Experimental results

VH2P3O10 by measurement -> monoclinic angle β 102.82 °
NaLiV2O6 (diopside type) by measurement -> monoclinic angle β 108.95 °
BaFe2Al2(PO4)3(OH)3 (kulanite) by measurement -> monoclinic angle β 100.48 °
Cr3S4 (brezinaite, synthetic, I2/m setting) by measurement -> monoclinic angle β 91.54 °